Laboratory data

Q: What elastic constant C13 has been measured for Al2O3 (sapphire, synthetic sapphire, 293 K)?
A: 110.9 GPa.

Task: give the experimental result for Ag2Al (P63/mmc, hcp, 298 K).
Answer: elastic constant C13 74.6 GPa

Q: What elastic constant C13 has been measured for H2O (ice, hexagonal, 257 K)?
A: 5.9 GPa.

Task: give the experimental result for MgF2.
Answer: elastic constant C13 62 GPa

Q: What elastic constant C13 has been measured for Pr (dhcp)?
A: 14.3 GPa.

Task: give the experimental result for Co2SiO4 (500 K).
Answer: elastic constant C13 102.3 GPa

Task: give the experimental result for H2O (hexagonal ice).
Answer: elastic constant C13 5.8 GPa

Task: give the experimental result for LiNbO3 (trigonal 3m, 298 K).
Answer: elastic constant C13 75.2 GPa

Task: give the experimental result for Al2SiO5 (sillimanite).
Answer: elastic constant C13 83.4 GPa

Task: give the experimental result for S (orthorhombic, 298 K).
Answer: elastic constant C13 3.1 GPa

Q: What elastic constant C13 has been measured for Ti (P63/mmc, hcp, 298 K)?
A: 69 GPa.

Q: What elastic constant C13 has been measured for Mn2SiO4 (olivine, 298 K)?
A: 95 GPa.

Q: What elastic constant C13 has been measured for Mg (hexagonal, 293 K)?
A: 21.7 GPa.

Q: What elastic constant C13 has been measured for CdSe (hexagonal, 298 K)?
A: 39.3 GPa.

Q: What elastic constant C13 has been measured for Be (hexagonal, 75 K)?
A: 11 GPa.

Task: give the experimental result for Al2O3 (sapphire, synthetic, 293 K).
Answer: elastic constant C13 110.9 GPa